{"formula": "LiAlH4 (298 K)", "source": "experimental", "cohesive energy [kJ/mol]": 1470}
{"formula": "Sb (enthalpy of atomisation at 298 K, from standard state, 298 K)", "source": "experimental", "cohesive energy [kJ/mol]": 264}
{"formula": "Au (Fm-3m, fcc)", "source": "experimental", "cohesive energy [kJ/mol]": 368}
{"formula": "Ni (enthalpy of atomisation at 298.15 K, 298 K)", "source": "experimental", "cohesive energy [kJ/mol]": 422}
{"formula": "NiSe", "source": "experimental", "cohesive energy [kJ/mol]": 728}
{"formula": "BaO (enthalpy of atomisation at 298 K, 298.15 K)", "source": "experimental", "cohesive energy [kJ/mol]": 983}
{"formula": "Y (standard atomization enthalpy)", "source": "experimental", "cohesive energy [kJ/mol]": 431}
{"formula": "Al (enthalpy of atomization at 25 °C, 298 K)", "source": "experimental", "cohesive energy [kJ/mol]": 326}
{"formula": "Rb (atomisation enthalpy at 298.15 K, 298.15 K)", "source": "experimental", "cohesive energy [kJ/mol]": 81}
{"formula": "Mn", "source": "experimental", "cohesive energy [kJ/mol]": 283}
{"formula": "Pd (enthalpy of atomisation at 298.15 K, 298.15 K)", "source": "experimental", "cohesive energy [kJ/mol]": 378}
{"formula": "Sb (sublimation enthalpy at 298 K, 298 K)", "source": "experimental", "cohesive energy [kJ/mol]": 262}
{"formula": "Ru (enthalpy of atomization at 298 K, 298 K)", "source": "experimental", "cohesive energy [kJ/mol]": 669}
{"formula": "Pa (standard sublimation enthalpy, 298 K)", "source": "experimental", "cohesive energy [kJ/mol]": 563}
{"formula": "Rb (enthalpy of sublimation)", "source": "experimental", "cohesive energy [kJ/mol]": 82}
{"formula": "Cu (atomisation enthalpy at 298 K from standard-state element, 298 K)", "source": "experimental", "cohesive energy [kJ/mol]": 337}